CsCl (298.15 K) | experimental | heat capacity 52 J/(mol K)
ZnTe (300 K) | experimental | heat capacity 51 J/(mol K)
PuO2 (Fm-3m, fluorite, 298 K) | experimental | heat capacity 69 J/(mol K)
GeS (298 K) | experimental | heat capacity 47 J/(mol K)
Rh (273 to 373 K) | experimental | heat capacity 25 J/(mol K)
MnS (298 K) | experimental | heat capacity 50 J/(mol K)
BiSe (298.15 K) | experimental | heat capacity 56 J/(mol K)
ZrCl3 (298 K) | experimental | heat capacity 96 J/(mol K)
AlF3 (298.15 K) | experimental | heat capacity 75 J/(mol K)
As | experimental | heat capacity 25 J/(mol K)
CoS0.89 (298 K) | experimental | heat capacity 45 J/(mol K)
Ge (cubic) | experimental | heat capacity 23 J/(mol K)
Te (mean over 0 to 100 C, 273 to 373 K) | experimental | heat capacity 26 J/(mol K)
AlSb (F-43m, sphalerite, 273.2 K) | experimental | heat capacity 46 J/(mol K)
ZnSO4(H2O)7 (298 K) | experimental | heat capacity 383 J/(mol K)
Nb (293 K) | experimental | heat capacity 25 J/(mol K)
W (298 K) | experimental | heat capacity 24 J/(mol K)
CrN (298 K) | experimental | heat capacity 53 J/(mol K)
Ti (P63/mmc, hcp, 298 K) | experimental | heat capacity 26 J/(mol K)
CaTiO3 (perovskite, 298 K) | experimental | heat capacity 98 J/(mol K)
TlNO3 (298 K) | experimental | heat capacity 100 J/(mol K)
CaCl2(H2O)6 (298 K) | experimental | heat capacity 307 J/(mol K)
Au (Fm-3m, fcc, 298.15 K) | experimental | heat capacity 25 J/(mol K)
CaF2 (298 K) | experimental | heat capacity 72 J/(mol K)
ZrO2 (ceramic, approximate, 298 K) | experimental | heat capacity 56 J/(mol K)
W (from polynomial fit against temperature, 298 K) | experimental | heat capacity 24 J/(mol K)
CuSO4(H2O)3 (282 K) | experimental | heat capacity 204 J/(mol K)
BaTiO3 (298 K) | experimental | heat capacity 102 J/(mol K)
ThO2 (298 K) | experimental | heat capacity 62 J/(mol K)
Ce | experimental | heat capacity 27 J/(mol K)
P (α-white, 298 K) | experimental | heat capacity 24 J/(mol K)
BN (cubic) | experimental | heat capacity 16 J/(mol K)